Measured properties

Researchers measured LaH2 and found that its formation enthalpy is -210 kJ/mol.